Reported measurements

composition	magnetic order (measured)
FeCl3 (helical)	antiferromagnetic